{"formula": "Fe83B16.5Si0.5 (amorphous)", "source": "experimental", "spin-wave stiffness [meV Å²]": 125}
{"formula": "La0.67Ca0.33MnO3", "source": "experimental", "spin-wave stiffness [meV Å²]": 155}
{"formula": "Co2MnAl (Pm-3m, film, B2, 298 K)", "source": "experimental", "spin-wave stiffness [meV Å²]": 190}
{"formula": "(Fe0.25Ni0.75)75P16B6Al3 (amorphous)", "source": "experimental", "spin-wave stiffness [meV Å²]": 32}
{"formula": "Ni", "source": "experimental", "spin-wave stiffness [meV Å²]": 455}
{"formula": "Fe0.632Ge0.368 (amorphous, film, near 0 K, from Bloch-law slope of magnetisation, 0 K)", "source": "experimental", "spin-wave stiffness [meV Å²]": 84}
{"formula": "EuO", "source": "experimental", "spin-wave stiffness [meV Å²]": 10.8}
{"formula": "Ni2MnSn (Heusler, average over three directions, 50 K)", "source": "experimental", "spin-wave stiffness [meV Å²]": 140}
{"formula": "Fe75P15C10 (amorphous, approximate, long-wavelength spin waves)", "source": "experimental", "spin-wave stiffness [meV Å²]": 120}
{"formula": "Co (P63/mmc, hcp)", "source": "experimental", "spin-wave stiffness [meV Å²]": 580}